| composition | band gap [eV], experimental |
|---|---|
| ZnS0.5Te0.5 | 2.36 |
| PbS (Fm-3m, NaCl type, direct, at L point, 300 K) | 0.42 |
| LiBaF3 | 9.8 |
| AlSb (indirect (X minimum), extrapolated to 0 K, 0 K) | 1.7 |
| Cu2ZnGeS4 (Pmn21, wurtz-stannite, indirect, E parallel to b, extrapolated to 0 K, polarised optical absorption, 0 K) | 2.14 |
| LiNbO3 (film, polycrystalline film deposited on Si) | 4.2 |
| KGaSnSe4 (γ, cubic) | 2.1 |
| Li2HgSnSe4 | 1.93 |
| Cs3Bi | 0.55 |
| CdP4 (P21/c, monoclinic) | 1.0 |
| GaAs0.6P0.4 | 1.91 |
| Cu2O | 2.18 |
| Na2In2GeSe6 (monoclinic) | 2.47 |
| BN (h) | 5.9 |
| Bi2Se3 (bulk, approximate) | 0.3 |
| CuGaSe2 (I-42d, chalcopyrite, direct) | 1.7 |
| GaAs (direct, zero-pressure value of quadratic fit, optical absorption, 300 K) | 1.43 |
| CuGaSe2 (lowest critical point, electroreflectance, 77 K) | 1.72 |
| KCl (approximate, exciton absorption not clearly separated, optical absorption) | 8.5 |
| Cd0.8Zn0.2Te (300 K) | 1.64 |
| CdSe (extrapolated to 0 K, Varshni fit, 0 K) | 1.85 |
| Sb2Se3 (orthorhombic) | 1.0 |
| HgIn2Te4 (indirect) | 0.9 |
| AgGaGeSe4 (tetragonal) | 2.27 |
| HfS2 (indirect, E perpendicular to c, optical transmission, 298 K) | 1.96 |
| In0.05Ga0.95N (film, Mg-doped (10% Mg), sputtered at 400 C) | 2.92 |
| Cu2ZnSnSe4 | 1.1 |
| ZnS (F-43m, β, zincblende) | 3.84 |
| ZnTe (F-43m, zinc blende) | 2.25 |
| AlSb (indirect) | 1.69 |
| Nb2O5 (amorphous, approximate value) | 4.0 |
| PbTe (Fm-3m, altaite, direct, at L point) | 0.29 |